formula, source, superconducting temperature [K]
YBa2Cu4O8, experimental, 72
Rh5Y (hP6 CaCu5 type), experimental, 1.6